Task: give the experimental result for Zn (polycrystal, cast, 298 K).
Answer: linear thermal expansion coefficient 30 10⁻⁶/K